Reported measurements

Al3Mg2 (β, lattice part, Wiedemann-Franz electronic part subtracted, 300 K) | lab-measured | thermal conductivity 14 W/(m K)
MgAl2O4 (ceramic, spinel, corrected to zero porosity, 373 K) | lab-measured | thermal conductivity 14.94 W/(m K)
Cu2SiS3 (high-temperature modification, sample with excess chalcogen) | lab-measured | thermal conductivity 2.3 W/(m K)
Sm3Gd3Ti2Zr2Hf2O21 (Fd-3m, ceramic, pyrochlore) | lab-measured | thermal conductivity 1.5 W/(m K)
Cu (typical value) | lab-measured | thermal conductivity 400 W/(m K)
U (orthorhombic, 300 K) | lab-measured | thermal conductivity 27.5 W/(m K)
CaF2 (Fm-3m, fluorite, 311 K) | lab-measured | thermal conductivity 9.17 W/(m K)
Ge0.88Sn0.12 (film, MBE-grown epitaxial layer) | lab-measured | thermal conductivity 2.6 W/(m K)
Ni (173 K) | lab-measured | thermal conductivity 120.7 W/(m K)
Ta (1000 K) | lab-measured | thermal conductivity 60 W/(m K)
Zr (273 to 373 K) | lab-measured | thermal conductivity 20 W/(m K)
C (Fd-3m, diamond, natural type Ia, approximate value) | lab-measured | thermal conductivity 1000 W/(m K)